Experiment gives Be3Al2Si6O18 (beryl, 298 K) an elastic constant C11 of 278.1 GPa.

Experiments find that Ba8Ga16Ge30 (clathrate type-I, approximate value, 300 K) has an elastic constant C11 of 104 GPa.

Experiments find that CsI (cubic, 298 K) has an elastic constant C11 of 24.5 GPa.

Experiments find that LiF (1023 K) has an elastic constant C11 of 39.7 GPa.

Experiment gives TiNi an elastic constant C11 of 162.44 GPa.

Experiment gives Al2O3 (700 K) an elastic constant C11 of 482.52 GPa.

Experiment gives LiF (293 K) an elastic constant C11 of 114.4 GPa.

Experiment gives Ca3TaGa3Si2O14 (langasite type, 298 K) an elastic constant C11 of 152 GPa.

Experiment gives Cd (P63/mmc, hcp) an elastic constant C11 of 121 GPa.

Experiments find that Al (Fm-3m, fcc, 298 K) has an elastic constant C11 of 109 GPa.

Experiment gives C (Fd-3m, diamond, natural isotopic composition, 1.1% 13C) an elastic constant C11 of 1080.4 GPa.

Experiment gives AlAs (F-43m, zinc blende, 300 K) an elastic constant C11 of 119.3 GPa.

Experiment gives Mg1.7Fe0.22SiH0.16O4 (Fd-3m, ringwoodite, hydrous, 1.0 wt% H2O, zero-pressure value from fit) an elastic constant C11 of 299 GPa.

Experiment gives Mo an elastic constant C11 of 465 GPa.

Experiments find that Be (P63/mmc, hcp α, 99.1% pure, 298 K) has an elastic constant C11 of 288.8 GPa.

Experiment gives Si (p-type, 0.22 ohm cm, 298 K) an elastic constant C11 of 165.25 GPa.